formula & method & heat capacity [J/(mol K)] \\
\hline
CrSi2 (300 K) & experiment & 63.75 \\
MgF2 (P42/mnm, sellaite, 298 K) & experiment & 61.54 \\
Pd (mean over range, 273 to 373 K) & experiment & 25.5 \\
BaO (298.6 K) & experiment & 46.48 \\